Measured properties

Task: give the experimental result for Pt3Sb (I4/mmm, D023).
Answer: unit cell a = 3.94 Å, c = 16.96 Å

Task: give the experimental result for BaTi6V2O16(H2O) (I41/a, mannardite, natural sample, supercell with doubled c).
Answer: unit cell a = 14.357 Å, c = 5.908 Å

Q: What unit cell has been measured for SiO2 (P6222, β-quartz, 873 K)?
A: a = 5.01 Å, c = 5.47 Å.

Task: give the experimental result for MgB2 (powder, 298 K).
Answer: unit cell a = 3.086 Å, c = 3.524 Å

Q: What unit cell has been measured for NiTi (B19')?
A: b = 4.108 Å.

Q: What unit cell has been measured for Nb3Co3C (Fd-3m, eta (filled Ti2Ni type))?
A: a = 11.633 Å.

Task: give the experimental result for Se (α-monoclinic).
Answer: unit cell a = 9.054 Å, b = 9.083 Å, c = 11.601 Å

Task: give the experimental result for Ta1.2S2 (P63/mmc, 2H).
Answer: unit cell a = 3.295 Å, c = 12.45 Å

Task: give the experimental result for LiOH (P4/nmm, PH4I type (B10)).
Answer: unit cell a = 3.55 Å, c = 4.33 Å

Task: give the experimental result for Co (Fm-3m, fcc (α), 1671 K).
Answer: unit cell a = 3.621 Å

Q: What unit cell has been measured for MgC2 (I4/mmm, CaC2 type)?
A: c = 5.03 Å.

Q: What unit cell has been measured for SmH2 (fcc)?
A: a = 5.363 Å.